{"formula": "SiO2 (amorphous, average index)", "source": "measured", "refractive index": 1.458}
{"formula": "C (Fd-3m, at 589 nm, diamond)", "source": "measured", "refractive index": 2.414}
{"formula": "Bi12SiO20 (at 870 nm)", "source": "measured", "refractive index": 2.45}
{"formula": "KDy(SO4)2(H2O) (P21/c, at 488 nm, greatest principal value, 298 K)", "source": "measured", "refractive index": 1.6}
{"formula": "KBr (at 10000 nm)", "source": "measured", "refractive index": 1.52}
{"formula": "CaSiO3 (at 589 nm, wollastonite, greatest principal value)", "source": "measured", "refractive index": 1.6325}
{"formula": "CuInS2 (I-42d, at 2000 nm, roquesite, in the basal plane)", "source": "measured", "refractive index": 2.602}
{"formula": "KAlSi2O6 (at 589 nm, leucite, 294 K)", "source": "measured", "refractive index": 1.509}